Reported measurements

composition, source, piezoelectric coefficient d31 [pC/N]
NaNO2 (sign convention uncertain), measured, -1.2